| Crystal | $E_g$ (eV) |
|---|---|
| thallous sulfide | 1.2 |
| thallium lead iodide (TlPbI3) | 2.3 |
| ThTl3 | 0 |
| Tl2Ge2Se5 | 2.0 |
| Tl2Sn2S5 | 1.17 |
| dithallium tritelluride | 0.7 |